Experiments find that Ga2ZnO4 (cubic) has a unit cell of a = 8.34 Å.
Experiment gives Eu2Sr6Na2(PO4)6F2 (P63/m, apatite) a unit cell of a = 9.62 Å, c = 7.14 Å.
Experiment gives Cr2Zr (P63/mmc, MgZn2 type (C14)) a unit cell of a = 5.13 Å.
Experiments find that As (R-3m, A7, 298 K) has a unit cell of a = 3.77 Å, c = 10.57 Å.
Experiment gives Al7CoCu2 (P4/mnc, tetragonal) a unit cell of a = 6.3 Å, c = 14.76 Å.
Experiments find that U3Si (I4/mcm, δ, phase stable below 765 C) has a unit cell of a = 6.03 Å, c = 8.7 Å.
Experiments find that Pb0.8Sn0.2Te (powder) has a unit cell of a = 6.43 Å.
Experiments find that ZnS (F-43m, sphalerite, contains 0.16 wt% Fe) has a unit cell of a = 5.42 Å.
Experiments find that LiNbO3 (R3c, congruent composition) has a unit cell of a = 5.15 Å, c = 13.86 Å.
Experiment gives Ag2In2SiS6 (monoclinic) a unit cell of c = 12.13 Å.
Experiment gives MgFe2O4 (Fd-3m, ceramic, spinel, sintered at 910 C with 2.5 wt% Bi2O3, minor Bi24Fe2O39 second phase, 303 K) a unit cell of a = 8.39 Å.
Experiment gives PbTiO3 (ceramic, tetragonal perovskite, sintered at 800 C, 298 K) a unit cell of a = 3.9 Å.
Experiment gives Ba6ZnMn4O15 (R32) a unit cell of a = 10.05 Å, c = 12.83 Å.
Experiment gives LaBa2Cu3O7 (La-123 structure) a unit cell of a = 3.92 Å, c = 11.78 Å.
Experiment gives NaMnPO4 (natrophilite, olivine type) a unit cell of a = 4.99 Å, b = 10.52 Å, c = 6.31 Å.
Experiments find that LiAlSi2O6 (low spodumene, monoclinic) has a unit cell of a = 9.52 Å, b = 8.32 Å, c = 5.25 Å.
Experiment gives Ti2GaC (MAX phase) a unit cell of a = 3.07 Å, c = 13.52 Å.
Experiment gives LiZnCrF6 (P42/mnm, trirutile) a unit cell of a = 4.63 Å.
Experiment gives Cu0.5Mn1.25Sn1.25S4 (cubic) a unit cell of a = 10.43 Å.
Experiments find that Ag2Te (α, cubic, high-temperature modification) has a unit cell of a = 6.57 Å.
Experiments find that NiSbS (P213, ullmannite) has a unit cell of a = 5.91 Å.
Experiments find that Ba4Fe3F17(H2O)3 has a unit cell of a = 10.25 Å, b = 12.29 Å, c = 13.55 Å.
Experiment gives N2 (cubic, molecular centres on fcc lattice, 20 K) a unit cell of a = 5.67 Å.
Experiments find that BaO2 (I4/mmm, CaC2 type) has a unit cell of c = 6.84 Å.
Experiment gives CaAl4O7 (grossite) a unit cell of a = 12.87 Å, b = 8.88 Å, c = 5.44 Å.
Experiments find that N2O (cubic, molecular centres on fcc lattice) has a unit cell of a = 5.66 Å.
Experiment gives RbCsMn2(BeF4)3 (P213, langbeinite type) a unit cell of a = 10.33 Å.
Experiments find that In2Ga2MnO7 (P63/mmc, (2,1)-type) has a unit cell of a = 3.33 Å, c = 29.69 Å.
Experiment gives La1.7Sr0.3CuO4 (I4/mmm, powder, K2NiF4 type, nominal Sr content, oxygen content not fixed) a unit cell of a = 3.77 Å, c = 13.26 Å.
Experiment gives DyMnO3 (orthorhombic) a unit cell of b = 5.83 Å.
Experiments find that Ca1.62Mg0.80Mn0.01Fe0.60Al1.92Cr0.08Ti0.02(SiO4)3 (Ia-3d, powder, garnet, natural crystal, microprobe composition) has a unit cell of a = 11.65 Å.
Experiment gives C16AsF5 (stage II graphite intercalation compound, hexagonal, graphite in-plane subcell; nominal composition, intercalant partly AsF6-) a unit cell of a = 2.46 Å.